[experimental] BaZnF4 (Cmc21, along b axis (A21am setting), least principal value): refractive index = 1.498
[experimental] PbCO3 (cerussite, yellow light, least principal value): refractive index = 1.798
[experimental] CdGeAs2 (long-wavelength electronic limit n_inf, extrapolated, in the basal plane): refractive index = 3.522
[experimental] (K2CO3)2(H2O)3 (at 589 nm, middle principal value): refractive index = 1.483
[experimental] MnSO4(H2O)5 (at 589 nm, triclinic, chalcanthite type, least principal value): refractive index = 1.495
[experimental] Mg3(PO4)2(H2O)8 (at 589 nm, bobierite, least principal value): refractive index = 1.51
[experimental] Sr(NO3)2 (at 589 nm, cubic): refractive index = 1.5878
[experimental] Na(UO2)(PO4)(H2O)4 (P4/nmm, at 589 nm, sodium autunite, in the basal plane): refractive index = 1.578
[experimental] NaClO4 (at 589 nm, middle principal value, 298 K): refractive index = 1.4617
[experimental] Al2O3 (at 589 nm, corundum, natural, least principal value): refractive index = 1.762
[experimental] Rb2SeO4 (at 589 nm, orthorhombic, least principal value): refractive index = 1.5515
[experimental] BeAl(SiO4)(OH) (at 589 nm, euclase, single value): refractive index = 1.66
[experimental] CoCO3 (at 589 nm, cobaltocalcite, in the basal plane): refractive index = 1.855
[experimental] LiF (ceramic, at 3000 nm, hot-pressed): refractive index = 1.38
[experimental] Mn2(AsO4)(OH) (at 589 nm, sarkinite, greatest principal value): refractive index = 1.802
[experimental] CuSO4 (Pnma, at 589 nm, chalcocyanite, least principal value): refractive index = 1.724
[experimental] Fe2(PO4)(OH) (P21/c, at 589 nm, wolfeite, natural crystal, minor Mn, least principal value): refractive index = 1.741
[experimental] K2Cr2O7 (at 589 nm, triclinic, anisotropic crystal): refractive index = 1.738
[experimental] MnCl2(H2O)2 (at 589 nm, least principal value, 293 K): refractive index = 1.584
[experimental] Ca3Al2(SiO4)3 (at 589 nm, grossularite garnet): refractive index = 1.736
[experimental] BaTiO3 (at 1064.2 nm, tetragonal, melt-grown, along c, 298 K): refractive index = 2.297
[experimental] (K2CO3)2(H2O)3 (at 589 nm, monoclinic, middle principal value): refractive index = 1.482
[experimental] CoSeO4(H2O)6 (at 656 nm, middle principal value): refractive index = 1.5183
[experimental] CuCl (cubic, wavelength not clearly stated): refractive index = 1.93
[experimental] SiO2 (at 550 nm, quartz, in the basal plane, 300 K): refractive index = 1.54
[experimental] PbO (at 671 nm, middle principal value): refractive index = 2.665
[experimental] Sr0.25Ba0.75Nb2O6 (at 633 nm, tetragonal tungsten bronze, along c, 298 K): refractive index = 2.259
[experimental] LiTaO3 (typical value, in the basal plane): refractive index = 2.183
[experimental] NaAl3(PO4)2(OH)4 (at 589 nm, brazilianite, greatest principal value): refractive index = 1.617
[experimental] Be3Al2Si6O18 (at 589 nm, beryl, aquamarine variety, in the basal plane): refractive index = 1.58
[experimental] Na5Al3F14 (film, at 500 nm, chiolite): refractive index = 1.35
[experimental] KNH2SO3 (at 589 nm, middle principal value): refractive index = 1.49